Laboratory data

| compound | density [g/cm³], measured |
|---|---|
| USi2 (β, hexagonal, theoretical density) | 9.25 |
| HfN (cubic) | 13.84 |
| SiO2 (amorphous, fused silica, Corning 7957) | 2.203 |
| O2 (solid, 4.2 K) | 1.542 |
| BaMn10O20(H2O)3 (psilomelane) | 4.71 |
| Ba2Si3O8 (amorphous) | 3.998 |
| Ca2Mn(AsO4)2(H2O)2 (parabrandtite) | 3.6 |
| Cr2FeS4 (daubreelite) | 3.81 |
| TaCl5 (given as specific gravity) | 3.68 |
| Zn (P63/mmc, hcp, 313 K) | 7.138 |
| Cs24In12Nb2As18 (triclinic, calculated from X-ray cell) | 4.952 |
| Na2CaMg(PO4)2 (brianite, synthetic) | 3.1 |
| B3Si (orthorhombic) | 2.52 |
| Na3AlF6 (α-cryolite, monoclinic, 298 K) | 2.97 |
| Al2O3 (sapphire, Ti-doped) | 3.98 |
| Ca2FeAl2(SiO4)(Si2O7)O(OH) (P21/m, epidote) | 3.42 |